- Na3Fe(SO4)3(H2O)3 (trigonal): density (measured) 2.5 g/cm³
- Cu2SrSiS4 (trigonal, from X-ray cell): density (measured) 3.825 g/cm³
- KBr (cubic): density (measured) 2.765 g/cm³
- Ca3Al2Si3O12 (grossular, 298 K): density (measured) 3.595 g/cm³
- CrSi2 (P6222, C40): density (measured) 5 g/cm³
- ZnI2 (298 K): density (measured) 4.74 g/cm³
- TbAl4: density (measured) 4.661 g/cm³
- SiO2 (β-quartz (low-temperature form)): density (measured) 2.65 g/cm³
- InAs (solid at its melting point): density (measured) 5.5 g/cm³
- Rh (Fm-3m, fcc, from unit cell): density (measured) 12.424 g/cm³
- Zn2(AsO4)(OH) (adamite): density (measured) 4.32 g/cm³
- C (P63/mmc, graphite, natural specimen, 288 K): density (measured) 2.267 g/cm³